Values from experiment

compound	elastic constant C12 (lab-measured) [GPa]
BaSO4 (barite, 298 K)	52.3